{"formula": "Tb3Ge1.43Se7 (hexagonal)", "source": "experimental", "unit cell": "a = 10.27 Å, c = 6.07 Å"}